Laboratory data

In the laboratory, (NH4)2SO4 shows an elastic constant C66 of 10.3 GPa. In the laboratory, TeO2 (paratellurite, 298 K) shows an elastic constant C66 of 65.9 GPa. In the laboratory, BeO (hexagonal) shows an elastic constant C66 of 167 GPa.